Laboratory data

| compound | elastic constant C44 [GPa], measured |
|---|---|
| MgO (Fm-3m, rock-salt, 293 K) | 154.6 |
| Al68.7Pd21.7Mn9.6 (icosahedral quasicrystal) | 65 |
| Ca3Al2Si3O12 (Ia-3d, grossular, garnet, 99 mol% grossular, 298 K) | 104.6 |
| SiO2 (α quartz) | 58 |
| W (Im-3m, bcc, adiabatic, 300 K) | 161 |
| LiTaO3 (constant electric field, 298 K) | 94 |
| Na (0 K) | 6.22 |
| Fe (cubic, 298 K) | 110.8 |